Laboratory data

As measured, Ca10(PO4)6(OH)2 (wet-prepared, calcined at 1100 C, 298.15 K) is found to have a heat capacity of 180 cal/(mol K).
Sc2(SO4)3 (273 to 373 K) was studied experimentally, and its heat capacity equals 62 cal/(mol K).
As measured, Nb (bcc) is found to have a heat capacity of 6 cal/(mol K).
As measured, Al2(SO4)3(H2O)18 (constant value given for the range, 288 to 325 K) is found to have a heat capacity of 235 cal/(mol K).